Experimental results

Task: give the experimental result for Zr (polycrystal, hcp, 97.6% purity, textured).
Answer: transverse speed of sound 2.4 km/s

Task: give the experimental result for MnP (polarised along b, along a, 296 K).
Answer: transverse speed of sound 5 km/s

Q: What transverse speed of sound has been measured for NaClO3 (cubic, Hill average of single-crystal constants, 298 K)?
A: 2.3 km/s.

Task: give the experimental result for Ge (along [001], 300 K).
Answer: transverse speed of sound 3.5 km/s

Task: give the experimental result for Ta.
Answer: transverse speed of sound 2.1 km/s

Q: What transverse speed of sound has been measured for Mg2SiO4 (forsterite, displacement along [010], along [001])?
A: 4.6 km/s.

Q: What transverse speed of sound has been measured for CaMgSi2O6 (diopside, displacement along [0-11], along [011])?
A: 4.8 km/s.

Task: give the experimental result for AgCl (polarised along [1-10], along [110], 293 K).
Answer: transverse speed of sound 1.5 km/s

Task: give the experimental result for Mg1.86Fe0.14SiO4 (olivine, displacement along [-101], along [101]).
Answer: transverse speed of sound 5.5 km/s

Task: give the experimental result for NaI (Fm-3m, polycrystal, NaCl structure, derived from elastic constants and density, VRH average).
Answer: transverse speed of sound 1.5 km/s

Q: What transverse speed of sound has been measured for MgO (Fm-3m, polycrystal, periclase, 298 K)?
A: 6 km/s.

Q: What transverse speed of sound has been measured for KMgF3 (Pm-3m, perovskite, Hill average of single-crystal constants, 298 K)?
A: 3.9 km/s.

Task: give the experimental result for Na2CoGeO4 (along c).
Answer: transverse speed of sound 2.2 km/s

Q: What transverse speed of sound has been measured for Na0.44Ca0.56Al1.56Si2.44O8 (plagioclase, displacement along [1-10], along [110])?
A: 3.9 km/s.

Task: give the experimental result for KAlSi3O8 (microcline, slowest shear wave, along [010]).
Answer: transverse speed of sound 2.1 km/s

Task: give the experimental result for Mg0.75Fe0.36Al1.90O4 (Fd-3m, spinel, displacement [1-10], along [110]).
Answer: transverse speed of sound 3.7 km/s

Task: give the experimental result for Bi12GeO20 (along [110]).
Answer: transverse speed of sound 1.8 km/s

Task: give the experimental result for KF (Fm-3m, rock salt, Hill average of single-crystal constants, 300 K).
Answer: transverse speed of sound 2.5 km/s

Q: What transverse speed of sound has been measured for Au (quasi-isotropic, 298 K)?
A: 1.2 km/s.

Task: give the experimental result for Ca3Al2(SiO4)3 (Ia-3d, grossular garnet, isotropic average from elastic moduli, 600 K).
Answer: transverse speed of sound 5.4 km/s

Task: give the experimental result for Mn1.62Fe1.38Al2Si3O12 (Ia-3d, garnet, displacement [1-10], along [110]).
Answer: transverse speed of sound 4.8 km/s

Q: What transverse speed of sound has been measured for MgO (Fm-3m, periclase, isotropic aggregate (VRH), 298 K)?
A: 6 km/s.